Reported measurements

## Y2O3 (ceramic)
Measured results
linear thermal expansion coefficient: 7.4 10⁻⁶/K

## NH4H2AsO4 (KH2PO4 type, along a, 223 to 323 K)
Measured results
linear thermal expansion coefficient: 27.4 10⁻⁶/K

## La1.92Ca0.08Zr2O7 (1273 K)
Measured results
linear thermal expansion coefficient: 8.8 10⁻⁶/K

## Al2O3 (ceramic, 99.7% purity, 273 to 773 K)
Measured results
linear thermal expansion coefficient: 7.3 10⁻⁶/K

## Al2TiO5 (mean, 293 to 973 K)
Measured results
linear thermal expansion coefficient: 1.5 10⁻⁶/K

## Na8(Al6Si6O24)SO4 (nosean, cubic, 473 to 773 K)
Measured results
linear thermal expansion coefficient: 19 10⁻⁶/K

## BeAl2O4 (chrysoberyl, Pbnm setting, along a, 298 to 963 K)
Measured results
linear thermal expansion coefficient: 7.4 10⁻⁶/K

## MnSiO3 (pyroxmangite, along a, 297 to 1073 K)
Measured results
linear thermal expansion coefficient: 7.6 10⁻⁶/K